Experimental results

CaMgSi2O6 (diopside) by measurement -> static permittivity 10
SiO2 (α-quartz, constant stress, along a) by measurement -> static permittivity 4.5
Sr0.5Ba0.5Nb2O6 (typical value, pyroelectric detector material, along c, 298 K) by measurement -> static permittivity 400
BaSO4 (baryte, field along vibration direction of least refractive index, least principal value) by measurement -> static permittivity 7.7
PbTiO3 (film, perovskite, at 1 kHz, 0.75 um sol-gel polycrystalline film on BaPbO3, partly (101) oriented, 293 K) by measurement -> static permittivity 310
Ba4.78Na1.22Nb9.22Ti0.78O30 (along a, 298 K) by measurement -> static permittivity 187
GaN (P63mc, wurtzite, average) by measurement -> static permittivity 9
EuTiNbO6 (ceramic, at 5.3 GHz) by measurement -> static permittivity 32